Experimental results

| formula | density [g/cm³], lab-measured |
|---|---|
| Ca3V2Si3O12 (Ia-3d, goldmanite, calculated from lattice constant) | 3.765 |
| Sn5O6Se4 | 6.62 |
| PbBi2S4 (galenobismutite, given as specific gravity) | 7.04 |
| Sn2P2S6 (298 K) | 3.54 |
| BaPb3 (R-3m, Mg3In type, X-ray density) | 9.62 |
| Ca(MnO4)2(H2O)4 | 2.49 |
| Th(BH4)4 (tetragonal) | 2.5 |
| U (Im-3m, γ, bcc, 1223 K) | 17.734 |
| MnSiO3 (rhodonite) | 3.7 |
| Li2Sr2Al(PO4)3 (monoclinic, calculated from X-ray cell) | 3.531 |
| IrBiSe (pyrite-type derivative, ordered, 298 K) | 12.82 |
| CaCO3 (Pnma, aragonite, given as specific gravity) | 2.95 |
| Y2C3 (I-43d, Pu2C3 type, X-ray density; prepared at 70 kbar, 1300 C) | 5.09 |
| V3B4 (Cr3B4 type) | 5.35 |
| Cu2ZnSnS4 (I-42m, powder, kesterite, X-ray density) | 4.567 |
| PbSO4 (anglesite) | 6.4 |
| Na0.42Ca0.58Al1.58Si2.42O8 (plagioclase) | 2.68 |
| MgCl2(H2O)6 (C2/m, bischofite) | 1.585 |
| PuAs (Fm-3m, NaCl type, X-ray density) | 10.39 |
| Ne (solid, solid at melting point, 24.55 K) | 1.444 |
| Mg2SiO4 (α, 298 K) | 3.213 |
| CuU2F10(H2O)8 (orthorhombic) | 4.48 |
| TbAl4 | 4.661 |
| Se (grey, 298 K) | 4.809 |